Values from experiment

ThC (Fm-3m, NaCl type) | experimental | melting point 2773 K